Measured properties

composition & method & linear thermal expansion coefficient [10⁻⁶/K] \\
\hline
UAl3 (Pm-3m, AuCu3 type, from lattice parameter versus temperature, 298 to 573 K) & experiment & 17 \\
Ti (α, random orientation, 1143 K) & experiment & 12 \\
Cu (polycrystal, 273 to 773 K) & experiment & 18 \\
NaIO4 (I41/a, powder, scheelite, in the basal plane, 303 K) & experiment & 38 \\
Mn (complex cubic, 293 to 373 K) & experiment & 23 \\
Al2SiO5 (sillimanite, natural sample, along c, 298 to 1273 K) & experiment & 4.7 \\
Al (polycrystal, rolled) & experiment & 23 \\
AlN (P63mc, ceramic, wurtzite, hot-pressed, 300 to 873 K) & experiment & 4.8 \\
SiO2 (amorphous, fused silica) & experiment & 0.4 \\
Be (hcp, 293 to 313 K) & experiment & 12 \\
Tc (P63/mmc, hcp, along c, 150 to 298 K) & experiment & 7.1 \\
BeO (ceramic, α, hexagonal, 99.5% pure, bulk density 2.90 g/cm3, 298 to 1073 K) & experiment & 8.5 \\
BaB2O4 (β, along c, 298 to 1173 K) & experiment & 36 \\
Si (293 to 673 K) & experiment & 3.2 \\
ZrMo2O8 (trigonal, along c, 298 to 973 K) & experiment & 54 \\
NiSeO4 (from polynomial fit up to 500 C, along a, 273 K) & experiment & 3.6 \\